Reported measurements

Task: give the experimental result for Au50.5Ga35.9Ca13.6 (Im-3, 1/1 approximant, Tsai-type).
Answer: unit cell a = 14.731 Å

Q: What unit cell has been measured for WN (simple hexagonal, 298 K)?
A: a = 2.893 Å, c = 2.826 Å.

Q: What unit cell has been measured for Zn0.97Hg0.03 (P63/mmc, A3, solid solution limit)?
A: a = 2.668 Å, c = 4.987 Å.

Q: What unit cell has been measured for Tl0.5Pb0.5Sr2CaCu2O7?
A: a = 3.802 Å, c = 12.107 Å.